When C (Fd-3m, diamond, natural type I, 298 K) is measured, the thermal conductivity is 9 W/(cm K).